Laboratory data

compound & method & refractive index \\
\hline
FeSO4(H2O)7 (at 589 nm, melanterite) & experiment & 1.471 \\
CaCO3 (R-3c, at 1041.7 nm, calcite, in the basal plane, 291 K) & experiment & 1.6428 \\